Values from experiment

Os by measurement -> work function 5.9 eV
Ni (film, ultra-high vacuum) by measurement -> work function 5.1 eV
Te (polycrystal, preferred literature value) by measurement -> work function 4.7 eV
K by measurement -> work function 2.3 eV